| compound | density [kg/m³], experimental |
|---|---|
| Si3N4 (hexagonal) | 3180 |
| Zn (293 K) | 7142 |
| Al (Fm-3m, fcc, 293 K) | 2698 |
| BeO (hexagonal, 298 K) | 3009 |